{"formula": "W5Si3", "source": "measured", "density [g/cm³]": 14.5}